Pt2Y3 has no band gap: it is a metal. For Y3Al5O12, the band gap is 6.5 eV.